RuSb2Te exhibits a bandgap of 1.2 eV.

For Ru2Th, the bandgap is zero.

RuW has a bandgap of 0 eV. It is a metal.

LuRuB2 is metallic, so its bandgap is 0 eV.